Values from experiment

formula	density (experimental) [g/cm³]
Ba(Bi0.5Nb0.5)O3 (perovskite-type)	6.948
CeN (cubic, theoretical density)	8.09
Bi2.5Na2.5(NH4)2(SO4)6(H2O) (C2/c, campostriniite, calculated from X-ray cell; natural sample, some K replacing NH4)	3.87
LaN	6.85